Experimental results

[lab-measured] Ge2Bi2Te5 (cubic, metastable phase, from X-ray cell, 293 K): density = 6.96 g/cm³
[lab-measured] LiI (Tl- or Eu-doped scintillator): density = 4.06 g/cm³
[lab-measured] Eu2GeSe5: density = 6.34 g/cm³
[lab-measured] NdN (cubic, theoretical (fully dense) density): density = 7.69 g/cm³